Task: give the experimental result for AgIn2 (tetragonal).
Answer: unit cell a = 6.869 Å, c = 5.604 Å